Reported measurements

| composition | Young's modulus [GPa], measured |
|---|---|
| Nb4AlC3 (413 MAX phase, parallel to basal planes, in the basal plane) | 365 |
| B (amorphous) | 441 |
| Al2O3 (R-3c, sapphire) | 330 |
| C (amorphous, glassy carbon, 293 K) | 20 |
| Ti | 112 |
| AlAs (F-43m, zincblende, along [011]) | 118 |
| B4C (whisker, along its axis, 298 K) | 483 |
| Tm | 74 |
| Au (fcc, low-temperature limit) | 83 |
| Y0.08Zr0.92O1.96 | 200 |
| ThO2 (ceramic, 0.5% CaO added, density 9630 kg/m3, 1473 K) | 192 |
| B4C (ceramic, hot pressed) | 475 |
| Ni36Fe32Cr14P12B6 (amorphous) | 141 |
| Cu (fcc) | 117 |
| ZrC (Fm-3m, cubic, NaCl-type) | 407 |
| U (298 K) | 207 |